Researchers measured Li2SO4(H2O) (Y-cut, thickness extensional) and found that its piezoelectric coefficient d22 is 16 pC/N.
When Ba3(B3O6)2 (β, 293 K) is measured, the piezoelectric coefficient d22 is 2.3 pC/N.
Researchers measured LiTaO3 and found that its piezoelectric coefficient d22 is 8 pC/N.